Measured properties

| composition | unit cell, measured |
|---|---|
| Ce(Ti0.5Mo0.5)O4 (I41/a, scheelite) | a = 5.24 Å, c = 11.59 Å |
| Mg5Si8O20(OH)2(H2O)8 (palygorskite, monoclinic) | a = 13.27 Å, b = 17.87 Å, c = 5.28 Å |
| (BN)0.67C0.33 (cubic, diamond/c-BN type, quenched from high pressure, C fraction 0.30-0.33) | a = 3.62 Å |
| InAlMgO4 (R-3m, (1,1)-type) | a = 3.29 Å |
| TiCu (polycrystal, δ, tetragonal, product of heated crystalline TiCuH0.96) | a = 4.45 Å, c = 2.95 Å |
| NaNH4PO3F(H2O) | a = 4.95 Å, b = 6.05 Å, c = 9.01 Å |
| Pr2SiO5 (RE2[SiO4]O structure type A) | a = 9.25 Å, b = 7.3 Å, c = 6.93 Å |